Reported measurements

Experiments find that Yb2Pt6Al15 (P63/mmc, Sc0.67Fe2Si5 type) has a unit cell of a = 4.27 Å, c = 16.36 Å.
Experiments find that Er2O2SO4 (powder, orthorhombic) has a unit cell of c = 12.66 Å.